Experiments find that CrSi2 (film, at 1549.8 nm, polycrystalline film) has a refractive index of 5.5.

Experiment gives CaCO3 (R-3c, powder, calcite, pigment, direction-averaged) a refractive index of 1.6.

Experiment gives Nb2O5 (at 632.8 nm, H) a refractive index of 2.6.

Experiments find that FeSO4(H2O)7 (P21/c, at 589 nm, melanterite, greatest principal value) has a refractive index of 1.5.

Experiment gives ThSiO4 (at 589 nm, tetragonal, in the basal plane) a refractive index of 1.8.

Experiments find that Fe2(SO4)3 (at 589 nm, biaxial form, least principal value) has a refractive index of 1.8.

Experiments find that K2SO4 (at 589 nm, arcanite, greatest principal value, 298 K) has a refractive index of 1.5.

Experiments find that Mn2Nd(AsO4)(OH)4 (Pban, at 589 nm, retzian-(Nd), natural, Nd partly replaced by Ce, La, Pr, middle principal value) has a refractive index of 1.8.

Experiment gives CaAl2Si4O12(H2O)6 (at 589 nm, chabazite, natural, pseudo-rhombohedral, middle principal value) a refractive index of 1.5.

Experiment gives HFe(SO4)2(H2O)4 (at 589 nm, rhomboclase, natural crystal, greatest principal value) a refractive index of 1.6.

Experiment gives K2La(NO3)5(H2O)2 (at 400.5 nm, middle principal value) a refractive index of 1.6.

Experiment gives ZnSe (at 10600 nm) a refractive index of 2.4.

Experiments find that NH4Fe3(SO4)2(OH)6 (at 589 nm, ammoniojarosite) has a refractive index of 1.8.

Experiment gives CaHPO4 (at 589 nm, triclinic, greatest principal value) a refractive index of 1.6.

Experiment gives PbCrO4 (at 589 nm, middle principal value) a refractive index of 2.4.

Experiments find that Na3MnPO4CO3 (at 589 nm, greatest principal value) has a refractive index of 1.6.